Measured properties

Researchers measured TiF3 (R-3c, rhombohedral) and found that its density is 3 g/cm³.
When In (initial density of shock-test samples) is measured, the density is 7.27 g/cm³.
When Fe0.502Co0.476V0.022 (2V-49Co-Fe wt%) is measured, the density is 8.15 g/cm³.
Researchers measured CaBe2(PO4)2 (P21/c, hurlbutite, from X-ray cell) and found that its density is 2.899 g/cm³.
Researchers measured Ag3SbS3 (R3c, pyrargyrite, calculated from cell) and found that its density is 5.855 g/cm³.
Researchers measured PbTe (cubic, 303.2 K) and found that its density is 8.2379 g/cm³.
Researchers measured AlN (P63mc, powder, X-ray density) and found that its density is 3.261 g/cm³.
When Al3(PO4)2(OH)3(H2O)5 (wavellite, mineral, given as specific gravity) is measured, the density is 2.33 g/cm³.